Measured properties

- Ca0.86Na0.14FFeAs (P4/nmm, ZrCuSiAs type): unit cell (measured) a = 3.877 Å, c = 8.599 Å
- NaNbO3 (phase IV, pseudocubic monoclinic subcell; full cell is 2 times this, 298 K): unit cell (measured) a = 3.915 Å, c = 3.915 Å
- Cu (from interpolated thermal expansion measurements, 1356 K): unit cell (measured) a = 3.696 Å
- Co (hP2): unit cell (measured) a = 2.507 Å
- MnHo4S7 (monoclinic, Y5S7 type): unit cell (measured) a = 12.637 Å, b = 3.786 Å, c = 11.436 Å
- Mn(NH3)6(ClO4)2 (Fm-3m, K2PtCl6 type): unit cell (measured) a = 11.58 Å
- Ti4S5 (P63/mmc, hexagonal): unit cell (measured) a = 3.439 Å, c = 28.93 Å
- Cu2ZnSnS4 (I-4, kesterite): unit cell (measured) a = 5.434 Å, c = 10.856 Å
- Bi4Se2S (R-3m, laitakarite): unit cell (measured) a = 4.225 Å, c = 39.93 Å
- AgGaSe2 (I-42d, chalcopyrite): unit cell (measured) a = 5.97 Å
- FeAl2(PO4)2(OH)2(H2O)6 (vauxite): unit cell (measured) b = 11.599 Å
- AgBiSe2 (Fm-3m, NaCl type, cubic, disordered cations, high-temperature phase, 573 K): unit cell (measured) a = 5.887 Å
- NiCO3 (R-3c, calcite type): unit cell (measured) a = 4.612 Å, c = 14.735 Å
- Ba19Cl4Ga6Si12O42S8 (orthorhombic): unit cell (measured) a = 25.028 Å, b = 10.76 Å, c = 25.076 Å
- LuN (Fm-3m, NaCl type): unit cell (measured) a = 4.76 Å
- HoZn2 (powder, 273 K): unit cell (measured) a = 4.453 Å, b = 7.04 Å, c = 7.61 Å
- FeOF (P42/mnm, rutile): unit cell (measured) c = 3.048 Å
- CeVO4 (I41/amd, wakefieldite): unit cell (measured) a = 7.354 Å, c = 6.488 Å
- Ce0.8Th0.2 (Fm-3m, polycrystal, α (fcc), just below first-order γ-α transition, 140 K): unit cell (measured) a = 4.98 Å
- CaS2O3(H2O)6 (triclinic): unit cell (measured) a = 5.76 Å, c = 10.66 Å
- NiSO4(H2O)7 (morenosite): unit cell (measured) a = 11.86 Å, b = 12.08 Å, c = 6.81 Å
- CaCN2 (R-3m, CsCl2I type): unit cell (measured) a = 3.67 Å, c = 14.85 Å
- GaPO4 (291 K): unit cell (measured) a = 4.903 Å, c = 11.051 Å
- Mg3Cd (P63/mmc, Ni3Sn type): unit cell (measured) a = 6.27 Å
- GaTe (monoclinic): unit cell (measured) a = 17.44 Å, b = 4.077 Å, c = 10.456 Å
- Ge3Bi2Te6 (trigonal): unit cell (measured) c = 62.567 Å
- La2O3 (P-3m1, D5_2 type): unit cell (measured) a = 3.94 Å, c = 6.14 Å
- BeO: unit cell (measured) a = 2.69 Å
- Pu5Ir3 (I4/mcm, W5Si3 type, approximately stoichiometric): unit cell (measured) a = 11.012 Å, c = 5.727 Å
- ZrSiO4 (I41/amd, zircon type): unit cell (measured) a = 6.593 Å, c = 5.942 Å
- Sr4IrO6 (R-3c, K4CdCl6 type): unit cell (measured) a = 9.734 Å, c = 11.892 Å
- Cs2TiF6 (Fm-3m, cubic): unit cell (measured) a = 8.96 Å